composition	refractive index (experimental)
NaAl3Si3O10(OH)2 (at 589 nm, paragonite, greatest principal value)	1.6
LiGaO2 (at 1600 nm, x and z indices not resolved, greatest principal value)	1.7
FeF2 (at 589 nm, tetragonal, in the basal plane, 298 K)	1.5
Gd2(MoO4)3 (at 632.8 nm, orthorhombic, greatest principal value)	1.9
InN (P63mc, wurtzite, at photon energy near the band gap)	2.9
Cu(OH)IO3 (at 589 nm, salesite, greatest principal value)	2.1
KClO3 (at 589 nm, monoclinic, approximate, least principal value)	1.4
K8H6(SO4)7 (at 589 nm, misenite, least principal value)	1.5
SiO2 (amorphous, optical fibre cladding)	1.5
SrSiO3 (amorphous, at 589 nm)	1.6
MnSO4(H2O)5 (triclinic, white light, least principal value)	1.5
PbF2 (at 600 nm)	1.8
RbH2PO4 (at 1060 nm, in the basal plane)	1.5
CsTi(SO4)2(H2O)12 (at 589 nm)	1.5
InP	3.5
Ta2O5 (film, at 550 nm)	2.1